composition	formation enthalpy (measured) [kJ/mol]
NiSi	-85.772
AuF3	-348.2